As measured, ZrB2 (297 K) is found to have a Young's modulus of 503 GPa.

As measured, Si3N4 (ceramic, hot-pressed, 1% MgO additive, Norton NC-132, 298 K) is found to have a Young's modulus of 325 GPa.

Zr0.9Y0.2O2.1 (cubic, static modulus, along [101], 298 K) was studied experimentally, and its Young's modulus equals 180 GPa.

As measured, Ti (α, hcp) is found to have a Young's modulus of 105 GPa.

Be (293 K) was studied experimentally, and its Young's modulus equals 284 GPa.

As measured, Au5Sn is found to have a Young's modulus of 76 GPa.

As measured, BeO (hexagonal, 99.5% dense, 773 K) is found to have a Young's modulus of 365 GPa.

As measured, SiC (ceramic, 5% porosity, 298 K) is found to have a Young's modulus of 470 GPa.

As measured, AlN (ceramic, hot-pressed) is found to have a Young's modulus of 330 GPa.

As measured, Al2O3 (ceramic, sintered, porosity below 5%) is found to have a Young's modulus of 365.5 GPa.

As measured, MoS2 (film, sputtered 100 nm film on SiO2, 0-90 nm indentation depth) is found to have a Young's modulus of 136 GPa.

Fe (electrolytic iron) was studied experimentally, and its Young's modulus equals 211 GPa.

Si (along [110]) was studied experimentally, and its Young's modulus equals 163 GPa.

Ti2AlN (ceramic) was studied experimentally, and its Young's modulus equals 286 GPa.

As measured, Ti is found to have a Young's modulus of 116 GPa.

B4C (whiskers, along their axis) was studied experimentally, and its Young's modulus equals 480 GPa.

As measured, Si3N4 (amorphous, film) is found to have a Young's modulus of 300 GPa.

As measured, Co0.4989Al0.5011 (Pm-3m, B2, 638 K) is found to have a Young's modulus of 270 GPa.

As measured, SiO2 (amorphous, film, TEOS-deposited oxide) is found to have a Young's modulus of 57 GPa.

Al was studied experimentally, and its Young's modulus equals 77.2 GPa.

TiC (polycrystal, cubic, 293 K) was studied experimentally, and its Young's modulus equals 437 GPa.

As measured, Cu50Ti50 (amorphous, 293 K) is found to have a Young's modulus of 96.7 GPa.

As measured, Zn (hcp, maximum over crystal directions) is found to have a Young's modulus of 123.5 GPa.

As measured, Ti (polycrystal, commercially pure 99.5%, annealed, 298 K) is found to have a Young's modulus of 105 GPa.

Mg (polycrystal, hcp) was studied experimentally, and its Young's modulus equals 44.63 GPa.

As measured, Ca is found to have a Young's modulus of 25 GPa.

Au (293 K) was studied experimentally, and its Young's modulus equals 77.2 GPa.

H2O (polycrystal, ice, dynamic, fresh-water ice, 258 K) was studied experimentally, and its Young's modulus equals 9.8 GPa.

As measured, Mg (dynamic, 99.98% purity, 293 K) is found to have a Young's modulus of 44 GPa.

Pd64Ni16P20 (amorphous) was studied experimentally, and its Young's modulus equals 93 GPa.

C (amorphous, film, ta-C, tetrahedral amorphous carbon, sp3 fraction above 80%) was studied experimentally, and its Young's modulus equals 800 GPa.

Ti3Al (α2) was studied experimentally, and its Young's modulus equals 146 GPa.